formula & method & refractive index \\
\hline
CdO (Fm-3m, NaCl type, average over various wavelengths) & experiment & 2.49 \\
CaSO4 (anhydrous) & experiment & 1.57 \\
NaAlSi3O8 (at 589 nm, albite (low), middle principal value) & experiment & 1.532 \\
ThO2 (film, at 633 nm, 71.3 nm film, graded-index model with dispersion formula) & experiment & 1.784 \\
AlAs (near the band gap, on its long-wavelength side, 300 K) & experiment & 3.1 \\
SiO2 (amorphous, at 9615 nm, vitreous silica, at 1040 cm-1, peak of n in Si-O-Si stretch band) & experiment & 3.01 \\
Sc2O3 (film, at 248 nm) & experiment & 2.11 \\
SiO2 (amorphous, film, thermal oxide grown at 1100 C on Si(111)) & experiment & 1.4635 \\